## Er2Zr2O7 (ceramic, fluorite, corrected to full density, 473 K)
Measured results
thermal conductivity: 1.37 W/(m K)

## GaN (film, approximate, typical thin epilayers with dislocation density 1e8-1e9 cm-2, 298 K)
Measured results
thermal conductivity: 150 W/(m K)

## MnSi (293 K)
Measured results
thermal conductivity: 9.37 W/(m K)

## YAlO3 (along c, 152 K)
Measured results
thermal conductivity: 35.4 W/(m K)

## ZrN (zero porosity, 293 K)
Measured results
thermal conductivity: 20.5 W/(m K)

## TiC
Measured results
thermal conductivity: 35.6 W/(m K)

## Bi6Cu2Se3.8Cl0.2O6 (polycrystal, total, parallel to sintering pressure, textured SPS sample, 773 K)
Measured results
thermal conductivity: 0.5 W/(m K)

## Sn (superconducting state, typical, depends on purity, 0.6 K)
Measured results
thermal conductivity: 15 W/(m K)

## ZnO (ceramic, approximate, 1273 K)
Measured results
thermal conductivity: 5 W/(m K)

## Ir (600 K)
Measured results
thermal conductivity: 130 W/(m K)

## TiB2 (approximate value)
Measured results
thermal conductivity: 65 W/(m K)

## HfB2 (ceramic, hot-pressed at 2000 °C, no additive, 473 K)
Measured results
thermal conductivity: 100 W/(m K)

## Cu0.7Zn0.3 (brass, 70% Cu 30% Zn, 173.2 K)
Measured results
thermal conductivity: 89 W/(m K)

## LaFe11.384Mn0.356Si1.26H1.52 (298 K)
Measured results
thermal conductivity: 9 W/(m K)

## Cu (residual resistivity ratio 50, 200 K)
Measured results
thermal conductivity: 400.1 W/(m K)

## Yb0.21Fe0.35Co3.65Sb12.4 (Im-3, 3.2e+20 carriers per cm³, filled skutterudite, n-type, total, 300 K)
Measured results
thermal conductivity: 2.7 W/(m K)